Values from experiment

[measured] Bi (polycrystal, 293 K): longitudinal speed of sound = 2.2 km/s
[measured] CaCO3 (R-3c, calcite): longitudinal speed of sound = 6.4 km/s
[measured] SiC (ceramic, armour-grade tile, density 3.152 g/cm3): longitudinal speed of sound = 12 km/s
[measured] MgSiO3 (Pbca, polycrystal, orthoenstatite, extrapolated to zero pressure from 20-40 kbar): longitudinal speed of sound = 8.2 km/s